Measured properties

formula & method & magnetic order \\
\hline
Co2FeSi (Heusler) & experiment & ferromagnetic \\
NdCuAl (Fe2P type) & experiment & ferromagnetic \\
Dy(BrO3)3(H2O)9 & experiment & ferromagnetic \\
Co0.9Fe0.1 (amorphous, film) & experiment & ferromagnetic \\
YCoFe3B & experiment & ferromagnetic \\
UNi2Al3 (itinerant spin-density wave, incommensurate) & experiment & antiferromagnetic \\
CeZn2 (Imma, KHg2 type) & experiment & antiferromagnetic \\
BiCoO3 (P4mm, powder, tetragonal perovskite, C-type) & experiment & antiferromagnetic \\
MnS (alabandine) & experiment & antiferromagnetic \\
CsMnF4 (layered ferromagnet) & experiment & ferromagnetic \\
Mn(NH4)2(SO4)2(H2O)6 & experiment & antiferromagnetic \\
Co2SnO4 (inverse spinel, coexists with transverse spin-glass state) & experiment & ferrimagnetic \\
BiCoO3 (perovskite, C-type) & experiment & antiferromagnetic \\
Fe7Se8 (NiAs type) & experiment & ferrimagnetic \\
Eu3Fe5O12 (garnet, non-collinear) & experiment & ferrimagnetic \\
GdFe4As12 (Im-3, filled skutterudite) & experiment & ferromagnetic \\
Fe2O3 (hematite, canted, weak net moment) & experiment & antiferromagnetic \\
DyTiO3 (powder, non-colinear, R moments in ab plane) & experiment & ferrimagnetic \\
Cr (Im-3m, bcc, complex magnetic order) & experiment & antiferromagnetic \\
CrAs (Pnma, MnP type) & experiment & antiferromagnetic \\
Co2(OH)3(NO3) (metamagnet, ferromagnetic layers coupled antiferromagnetically) & experiment & antiferromagnetic \\
LaCo2As2 (along c) & experiment & ferromagnetic \\
FePS3 (zigzag) & experiment & antiferromagnetic \\
EuFeO3 (orthorhombic distorted perovskite, Fe spins slightly canted, weak ferromagnetism) & experiment & antiferromagnetic \\